- C (diamond, for C): interstitial migration energy (experimental) 1.7 eV
- Zr (for Zr): interstitial migration energy (experimental) 0.3 eV
- CaF2 (for F): interstitial migration energy (experimental) 0.91 eV
- Cu (Fm-3m, fcc, for Cu): interstitial migration energy (experimental) 0.12 eV
- Li2O (doped samples, for Li): interstitial migration energy (experimental) 0.3 eV
- UO2 (interstitialcy mechanism, for O, 593 to 1123 K): interstitial migration energy (experimental) 1.3 eV
- Al2O3 (activation energy of interstitial mobility, for Al): interstitial migration energy (experimental) 4.6 eV
- AgCl (non-collinear interstitialcy, for Ag): interstitial migration energy (experimental) 0.14 eV
- Ge (neutral self-interstitial, for Ge, 420 to 620 K): interstitial migration energy (experimental) 0.16 eV
- AgBr (indirect interstitial (interstitialcy) mechanism, for Ag): interstitial migration energy (experimental) 0.08 eV
- Cu (Fm-3m, fcc, for Cu): interstitial migration energy (experimental) 0.1 eV
- Ag (fcc, self-interstitial, for Ag): interstitial migration energy (experimental) 0.09 eV
- SrF2 (Fm-3m, fluorite, anion interstitial, well below Tc, for F): interstitial migration energy (experimental) 0.7 eV
- Ni (for Ni): interstitial migration energy (experimental) 0.15 eV